Measured properties

- FeOOH (goethite, well-crystalline natural sample, Brillouin fit): Néel temperature (measured) 400 K
- CeIn3 (cubic): Néel temperature (measured) 10.2 K
- V4O7: Néel temperature (measured) 33.3 K
- ZnMnO3: Néel temperature (measured) 18 K
- Zn0.4Ni0.6Cr2O4 (from susceptibility maximum): Néel temperature (measured) 30 K
- FeO(OH) (Pnma, goethite (α)): Néel temperature (measured) 400 K
- La0.4Ca0.6MnO3 (perovskite): Néel temperature (measured) 170 K
- FeP: Néel temperature (measured) 123 K
- RbFeBr3 (P63cm, powder, approximate): Néel temperature (measured) 5.5 K
- Mn1.96Fe0.04O3 (upper of two transitions, +/-30 K): Néel temperature (measured) 70 K
- Er3Ga5O12 (garnet): Néel temperature (measured) 0.789 K
- Ba2IrO4 (layered perovskite, approximate, high-pressure phase): Néel temperature (measured) 240 K